Values from experiment

Researchers measured Y0.9Ca0.1Ba2Cu3O6.87 (ceramic, orthorhombic) and found that its unit cell is a = 3.812 Å, b = 3.876 Å, c = 11.64 Å.
When SrLu2Se4 (CaFe2O4 type) is measured, the unit cell is a = 12.46 Å, b = 14.67 Å, c = 4.06 Å.
When La0.67Ba0.22Sr0.11FeO3 (powder, orthorhombic perovskite, 298 K) is measured, the unit cell is a = 5.553 Å, b = 7.859 Å, c = 5.538 Å.
Researchers measured NaSH (Fm-3m, β (B1, rock-salt), high-temperature phase, above 360 K) and found that its unit cell is a = 6.06 Å.
Researchers measured Al4Cr (ε, orthorhombic Bbmm) and found that its unit cell is a = 34.6 Å, b = 20 Å, c = 12.6 Å.
When Ag7.98Cu0.05As0.62Ge0.36Fe0.02S5.97 (spryite, 298 K) is measured, the unit cell is a = 14.984 Å, b = 7.474 Å, c = 10.571 Å.
Researchers measured V17Ge31 (V17Ge31 type) and found that its unit cell is a = 5.9 Å, c = 83.67 Å.
Researchers measured Cu2S (chalcocite, orthorhombic, pseudo-orthorhombic cell) and found that its unit cell is a = 11.848 Å, b = 27.33 Å, c = 13.497 Å.
When Ti2GaC (211 MAX phase) is measured, the unit cell is a = 3.07 Å, c = 13.52 Å.
When LuOOH (P-421m, tetragonal) is measured, the unit cell is a = 5.464 Å, c = 5.332 Å.
When Sn (body-centred tetragonal) is measured, the unit cell is a = 5.83 Å, c = 3.18 Å.
Researchers measured CeNi2 (Fd-3m, C15) and found that its unit cell is a = 7.208 Å.
Researchers measured PdS2 (high-pressure orthorhombic, elongated pyrite, quenched from 1450 C and 63 kbar) and found that its unit cell is a = 5.51 Å, b = 5.56 Å, c = 7.16 Å.
Researchers measured NdMnTiO5 (HoMn2O5 type) and found that its unit cell is a = 7.55 Å, b = 8.69 Å, c = 5.82 Å.
Researchers measured Cu2O (film, approximate, sputtered film) and found that its unit cell is a = 4.2 Å.
When SrMoO4 is measured, the unit cell is a = 5.371 Å, c = 11.964 Å.
Researchers measured Cu8(Si4O11)2(OH)4(H2O) (plancheite) and found that its unit cell is a = 19.04 Å, b = 20.01 Å, c = 5.27 Å.
When Mn (complex cubic, 298 K) is measured, the unit cell is a = 8.912 Å.
When Mg2SiO4 (γ) is measured, the unit cell is a = 8.065 Å.
When Th (β, bcc, high-temperature phase, stable 1400-1750 °C) is measured, the unit cell is a = 4.11 Å.
Researchers measured PtSn (P63/mmc, NiAs type, composition may deviate from nominal) and found that its unit cell is a = 4.1 Å, c = 5.43 Å.
When MnO2 (P42/mnm, pyrolusite) is measured, the unit cell is a = 4.4 Å, c = 2.874 Å.
Researchers measured Mg6Fe(OH)13CO3(H2O)4 (brugnatellite) and found that its unit cell is a = 5.47 Å, c = 15.97 Å.
When TlLuS2 (R-3m, alpha-NaFeO2 type) is measured, the unit cell is a = 3.98 Å, c = 22.59 Å.
When AuPb2BiTe2S3 (buckhornite, orthorhombic) is measured, the unit cell is a = 4.108 Å.
When PbAl3(PO4)2(OH)5(H2O) (plumbogummite) is measured, the unit cell is c = 16.761 Å.
When Na1.84Ca0.20Fe1Mg2.38Al1.66Ti0.06Si7.92O22(OH)2 (glaucophane) is measured, the unit cell is a = 9.541 Å, b = 17.74 Å, c = 5.295 Å.
Researchers measured BaCeOF3 (Fm-3m, fluorite type) and found that its unit cell is a = 6.12 Å.
Researchers measured NH4BF4 and found that its unit cell is a = 7.272 Å, b = 9.063 Å, c = 5.686 Å.
Researchers measured TaC0.47 (C6, indexed as L3' type) and found that its unit cell is a = 3.104 Å, c = 4.94 Å.
When K2S (cF12) is measured, the unit cell is a = 7.4 Å.
When Cs2NaCoF6 (R-3m, 12L elpasolite, Cs2NaCrF6 type) is measured, the unit cell is a = 6.24 Å, c = 30.3 Å.